Reported measurements

Experiment gives CaSiO3 (wollastonite, 298 K) a standard entropy of 82 J/(mol K).

Experiments find that BeCl2 (alpha, 298 K) has a standard entropy of 83 J/(mol K).

Experiment gives Ag2S (alpha, 298 K) a standard entropy of 146 J/(mol K).

Experiments find that Fe3O4 (magnetite, 298 K) has a standard entropy of 145 J/(mol K).